Measured properties

[lab-measured] C (monolayer, graphene, quasi-free-standing on hydrogen-intercalated SiC(0001), p-type, 5e12 cm-2 sheet density, in the basal plane, 298 K): hole mobility = 3100 cm²/(V s)
[lab-measured] SnTe (300 K): hole mobility = 840 cm²/(V s)
[lab-measured] GaAs (typical value, 300 K): hole mobility = 400 cm²/(V s)
[lab-measured] GaAs (intrinsic (undoped), 300 K): hole mobility = 400 cm²/(V s)
[lab-measured] AlAs (F-43m, zincblende): hole mobility = 100 cm²/(V s)
[lab-measured] CrSi2 (P6222, 4e+20 carriers per cm³, C40, approximate, Hall, 300 K): hole mobility = 15 cm²/(V s)
[lab-measured] Pb0.82Sn0.18Te (film, 6.1e+17 carriers per cm³, p-type, on mica, Hall, 77 K): hole mobility = 6300 cm²/(V s)
[lab-measured] BiCuSe0.96Te0.04O (polycrystal, 5.4e+18 carriers per cm³, Hall, 298 K): hole mobility = 3.17 cm²/(V s)